By experiment, one obtains for SrFe2As1.3P0.7 (I4/mmm, ThCr2Si2 type) a unit cell of a = 3.9 Å, c = 12.1 Å. Measurements on TiFe2 (hexagonal) yield a unit cell of a = 4.78 Å, c = 7.81 Å. Measurements on LiSi2N3 (orthorhombic wurtzite-type) yield a unit cell of a = 9.22 Å, b = 5.3 Å, c = 4.78 Å. By experiment, one obtains for K7Pa6F31 (R-3) a unit cell of a = 15.18 Å, c = 10.47 Å. By experiment, one obtains for XeF6 (monoclinic) a unit cell of a = 9.33 Å, b = 10.96 Å, c = 8.95 Å. By experiment, one obtains for UCr2Si2 (I4/mmm, ThCr2Si2 type) a unit cell of a = 3.91 Å, c = 10.5 Å. Measurements on K0.82Rb0.18Cl (powder) yield a unit cell of a = 6.35 Å. Measurements on Cd0.8In0.2Ni0.2Cr1.8S4 (Fd-3m, spinel) yield a unit cell of a = 10.25 Å. By experiment, one obtains for NaZnSO4F (monoclinic) a unit cell of a = 6.69 Å, b = 8.63 Å, c = 7.09 Å. By experiment, one obtains for Cu0.864Mn0.136 (powder, α, 299 K) a unit cell of a = 3.67 Å. By experiment, one obtains for Cs2CoCl4 (axes set with b longest) a unit cell of a = 9.74 Å, b = 12.97 Å. Measurements on Sr(NO3)2 (cubic) yield a unit cell of a = 7.83 Å. By experiment, one obtains for Ba8Cu4.5Si41.5 (Pm-3n, type-I clathrate, 298 K) a unit cell of a = 10.32 Å. By experiment, one obtains for Li0.6Zn0.2Ti0.2V0.1Fe1.9O4 (Fd-3m, ceramic, spinel) a unit cell of a = 8.35 Å. Measurements on Cu5Bi48O59Cl31 (P-62m, subcell; true cell has doubled c) yield a unit cell of a = 20.02 Å, c = 3.87 Å. Measurements on Ca2Be4(PO4)3(OH)3(H2O)5 (uralolite) yield a unit cell of a = 6.55 Å, b = 16 Å, c = 15.97 Å.